Measured properties

- PbBr2 (orthorhombic, 298 K): standard entropy (experimental) 162 J/(mol K)
- Ag2S (beta, 298 K): standard entropy (experimental) 151 J/(mol K)
- BaCO3 (orthorhombic): standard entropy (experimental) 112 J/(mol K)
- Ca3Al2O6 (298 K): standard entropy (experimental) 205 J/(mol K)
- Tl2O3 (298 K): standard entropy (experimental) 137 J/(mol K)
- LaH2 (cubic, 298 K): standard entropy (experimental) 52 J/(mol K)
- WO2 (monoclinic, 298 K): standard entropy (experimental) 51 J/(mol K)
- ZrC (Fm-3m, B1, 298 K): standard entropy (experimental) 33 J/(mol K)
- TlBr (cubic, 298 K): standard entropy (experimental) 123 J/(mol K)
- GeTe (298 K): standard entropy (experimental) 89 J/(mol K)
- AgI: standard entropy (experimental) 116 J/(mol K)
- V2C (298 K): standard entropy (experimental) 51 J/(mol K)
- Pb3O4 (298 K): standard entropy (experimental) 212 J/(mol K)
- ZrCl4 (298 K): standard entropy (experimental) 186 J/(mol K)
- Gd(OH)3 (hexagonal, 298 K): standard entropy (experimental) 127 J/(mol K)
- NH4I (Fm-3m, rock-salt (B1), 298 K): standard entropy (experimental) 113 J/(mol K)
- FeS2 (Pa-3, pyrite, 298 K): standard entropy (experimental) 53 J/(mol K)
- Li2O (298 K): standard entropy (experimental) 39 J/(mol K)
- ZnAl2O4 (298 K): standard entropy (experimental) 87 J/(mol K)
- HgO (red, orthorhombic, 298.15 K): standard entropy (experimental) 72 J/(mol K)
- Co2B (298 K): standard entropy (experimental) 60 J/(mol K)
- Fe0.947O (298 K): standard entropy (experimental) 58 J/(mol K)
- MgF2 (sellaite, 298 K): standard entropy (experimental) 57 J/(mol K)
- SnSe (Pnma, 298 K): standard entropy (experimental) 89 J/(mol K)